As measured, NaF is found to have a zone-centre LO phonon of 422 cm⁻¹.
As measured, ZnO is found to have a zone-centre LO phonon of 591 cm⁻¹.
As measured, SiC (P63mc, wurtzite, A1 (E parallel to c)) is found to have a zone-centre LO phonon of 962 cm⁻¹.
Hg0.89Mn0.11Te (F-43m, zincblende, HgTe-like mode of mixed crystal, 77 K) was studied experimentally, and its zone-centre LO phonon equals 137 cm⁻¹.
As measured, CdS (P63mc, wurtzite, A1, 77 K) is found to have a zone-centre LO phonon of 305 cm⁻¹.
As measured, GaAs is found to have a zone-centre LO phonon of 291.9 cm⁻¹.
AlN (hexagonal, A1) was studied experimentally, and its zone-centre LO phonon equals 890 cm⁻¹.
As measured, GaAs (film, RF-sputtered film on GaAs (001), possibly poorly crystalline, 298 K) is found to have a zone-centre LO phonon of 291 cm⁻¹.
As measured, PbTe (Fm-3m, NaCl type, 300 K) is found to have a zone-centre LO phonon of 114 cm⁻¹.
As measured, CdS (P63mc, film) is found to have a zone-centre LO phonon of 302 cm⁻¹.
As measured, CaF2 (Fm-3m, fluorite, 80 K) is found to have a zone-centre LO phonon of 472 cm⁻¹.
As measured, RbF is found to have a zone-centre LO phonon of 286 cm⁻¹.
SiC (cubic) was studied experimentally, and its zone-centre LO phonon equals 972 cm⁻¹.
As measured, AgI (β, A1, 80 K) is found to have a zone-centre LO phonon of 124 cm⁻¹.
InP was studied experimentally, and its zone-centre LO phonon equals 339 cm⁻¹.
As measured, HgTe (F-43m, zincblende, 77 K) is found to have a zone-centre LO phonon of 138 cm⁻¹.